RbF is an insulator with a band gap of around 10.3 eV.

Another example is K3WO3F3, with a band gap of 4.3 eV.